compound & method & density [g/cm³] \\
\hline
Sr2NiWO6 (I4/m, powder, tetragonal double perovskite, X-ray density, nanocrystalline, 49 nm crystallites, 292 K) & experiment & 6.97 \\
Li2BeSiO4 (liberite) & experiment & 2.69 \\
Tl2GeS3 (triclinic, directly measured density) & experiment & 5.66 \\
LiTaO3 (3m) & experiment & 7.45 \\
CuPbSO4(OH)2 (linarite) & experiment & 5.4 \\
Zr0.9Y0.2O2.1 (cubic, 298 K) & experiment & 5.85 \\
MnGeO3 (Pbca, orthopyroxene (enstatite type)) & experiment & 4.777 \\
BaSe3Ge (orthorhombic) & experiment & 4.98 \\
NaFe(SO4)2(H2O)6 (C2/c, amarillite, X-ray density) & experiment & 2.222 \\
LaCrO3 & experiment & 6.7 \\
Sb2Tl7 (Im-3m) & experiment & 10.67 \\
BN (P63mc, wurtzite, calculated from X-ray data) & experiment & 3.49 \\
FeAs2 (Pnnm) & experiment & 7.4 \\
FeAsS (arsenopyrite) & experiment & 6.2 \\
RbBH4 (cubic) & experiment & 1.92 \\
Pr (Fm-3m, β, fcc, calculated from cell dimensions) & experiment & 6.805 \\
Cu26Fe4Ge4S32 (germanite) & experiment & 4.46 \\
Cu3LuS3 (P-3, trigonal) & experiment & 6.47 \\
FeCl3 (molysite, specific gravity of mineral) & experiment & 2.9 \\
BaS & experiment & 4.36 \\
V (body-centered cubic) & experiment & 5.96 \\
Cu2O (cuprite, specific gravity, natural mineral) & experiment & 6.12 \\
Al2O3 (ceramic, alpha, hot-pressed cutting tool, zero porosity) & experiment & 3.95 \\
ZnCO3 (R-3c, smithsonite, 299 K) & experiment & 4.4343 \\
CaCu (P21/m, β) & experiment & 3.53 \\
KB6 (cubic, theoretical density) & experiment & 2.28 \\
V3O5 & experiment & 4.73 \\
BaK2(CrO4)2 & experiment & 3.63 \\
B4C & experiment & 2.515 \\
Gd2O3 & experiment & 7.47 \\
NiS (powder, γ, printed as relative density, 303 K) & experiment & 5.34 \\
Y3Al5O12 (garnet, given as specific gravity) & experiment & 4.6 \\